Reported measurements

Researchers measured Si3N4 (hexagonal) and found that its Young's modulus is 304 GPa. When U3Si (I4/mcm, D0c type) is measured, the Young's modulus is 153.96 GPa. Researchers measured Ti (commercial purity) and found that its Young's modulus is 106 GPa. When Si3N4 (amorphous) is measured, the Young's modulus is 323 GPa.